Reported measurements

composition & method & heat capacity [J/(mol K)] \\
\hline
PbCO3 (cerussite, 293.65 K) & experiment & 87 \\
La (hexagonal, 293 K) & experiment & 26.4 \\
Sb (mean value, about room temperature to 100 C) & experiment & 26 \\
NiSO4(H2O)6 (mean over the temperature range, 291 to 325 K) & experiment & 343 \\
MgCO3 (magnesite, 291 K) & experiment & 75 \\
Pb3O4 (292.6 K) & experiment & 144 \\
Ir (Fm-3m, fcc, 273 K) & experiment & 24.7 \\
WC (298 K) & experiment & 35.35 \\
Al (labelled pure) & experiment & 24.1 \\
CaSO4 (anhydrite, 298 K) & experiment & 101.23 \\
CaSO3 (298 K) & experiment & 91.7 \\
Ni (commercial-purity nickel, 298 K) & experiment & 26.8 \\
C (P63/mmc, graphite, 298 K) & experiment & 8.519 \\
Cd (room temperature or 0-100 C mean) & experiment & 25.9 \\
Ca2B2O5 (298 K) & experiment & 147.1 \\
Be (P63/mmc, hcp, 293 K) & experiment & 16.654 \\
Np2O5 (298.15 K) & experiment & 128.6 \\
C (polycrystal, graphite, average nuclear grade, 297 K) & experiment & 8.54 \\
Rb (Im-3m, bcc, 298.15 K) & experiment & 30.4 \\
AsS (P21/c, α, realgar, 298.15 K) & experiment & 47 \\
SrBi2Nb2O9 (298.15 K) & experiment & 286.4 \\
CaSO4(H2O)0.5 (α, 298 K) & experiment & 117.98 \\
Ag (annealed, >99.9% purity, 296 K) & experiment & 25.3 \\
BaCO3 (witherite) & experiment & 90 \\
InN (P63mc, wurtzite, 300 K) & experiment & 41.87 \\
Sn (α (grey), 298 K) & experiment & 25.8 \\
YLiF4 (tetragonal, 300 K) & experiment & 136 \\
KF(H2O)4 & experiment & 234 \\
SiO2 (quartz, nominal value of certified reference material, 293 K) & experiment & 45 \\
Ca2MgSi2O7 (akermanite, presumably 298 K) & experiment & 212.1 \\
K2O2 (298 K) & experiment & 115 \\
TaC (Fm-3m, B1, stoichiometric TaC1.00, 300 K) & experiment & 36.85 \\